The energy gap of LuMo6S8 is 0 eV, as it is metallic. DyMo6Se8 is a metal (E_g = 0 eV).